[lab-measured] Te (crystalline, at 8 mm and 3.2 cm wavelength, in the basal plane): static permittivity = 33
[lab-measured] Fe2O3 (R-3c, hematite, natural mineral, impurities and moisture may affect value): static permittivity = 25
[lab-measured] SiO2 (quartz, in the basal plane): static permittivity = 4.69
[lab-measured] HfO2 (amorphous, film, ALD film on Si, Ru electrode): static permittivity = 18.8
[lab-measured] BaLa0.5Nb0.5O3 (ceramic, microwave frequency): static permittivity = 45
[lab-measured] NiO (at 1 to 100 MHz, 300 K): static permittivity = 11.9
[lab-measured] ZrSiO4 (tetragonal): static permittivity = 12
[lab-measured] LiNbO3 (along c): static permittivity = 29.5
[lab-measured] Bi0.73Ba0.27Fe0.69Ti0.29Zn0.02O3 (ceramic, perovskite, eps33 at constant stress, coarse-grained, doped with 0.17 wt% MnO2): static permittivity = 570
[lab-measured] SiC (4H, along c, 298 K): static permittivity = 10
[lab-measured] K0.562Na0.438Nb0.768Ta0.232O3 (perovskite, domain-engineered, poled along [001], constant stress, along a, 298 K): static permittivity = 291
[lab-measured] NdGaO3 (orthorhombic): static permittivity = 20
[lab-measured] Al2O3 (very low frequency, 293 K): static permittivity = 8.5
[lab-measured] La2Ti2O7 ((110) layered perovskite, at microwave frequency): static permittivity = 47
[lab-measured] AlN (ceramic, hot pressed, at 8500 MHz, 973 K): static permittivity = 9
[lab-measured] NH4H2AsO4 (at 1 kHz, in the basal plane, 298 K): static permittivity = 85
[lab-measured] CaO: static permittivity = 12
[lab-measured] LiNbO3 (R3c, clamped, along a): static permittivity = 44
[lab-measured] TlCl: static permittivity = 32
[lab-measured] Al2O3 (R-3c, ceramic, α, 99.9% pure, 3.99 g/cm3, at 10 GHz, 298 K): static permittivity = 10.1
[lab-measured] EuTiTaO6 (ceramic, aeschynite, at microwave frequency): static permittivity = 41.3
[lab-measured] Ce2S3 (at 1 kHz): static permittivity = 19
[lab-measured] SmTi0.5W0.5O4 (ceramic, at 5.5 GHz): static permittivity = 21.5
[lab-measured] Ta2O5 (film, anodic oxide, 298 K): static permittivity = 25.3